TmTe is characterized by a bandgap of about 0.3 eV. Tl2Mn2O7 has a bandgap of 1.6 eV. For TlS2, the bandgap is 1.4 eV. The conduction band of CdTl2Se4 lies approximately 0.84 eV above its valence band.